In the laboratory, Hf (298 K) shows an elastic constant C11 of 181 GPa. In the laboratory, C (graphite, in the basal plane) shows an elastic constant C11 of 1060 GPa. According to lab measurements, Zn (hexagonal, 293 K) has an elastic constant C11 of 161 GPa. According to lab measurements, Na0.76Ca0.24Al1.24Si2.76O8 (plagioclase, twinned natural crystal, treated as monoclinic) has an elastic constant C11 of 82 GPa. According to lab measurements, Mg1.8Fe0.2SiO4 (olivine, 300 K) has an elastic constant C11 of 321 GPa. According to lab measurements, LiTaO3 (trigonal) has an elastic constant C11 of 229 GPa. According to lab measurements, BaTiO3 (tetragonal, constant electric field, 298 K) has an elastic constant C11 of 211 GPa. In the laboratory, RbCl (Fm-3m, NaCl type, adiabatic, 298 K) shows an elastic constant C11 of 37 GPa.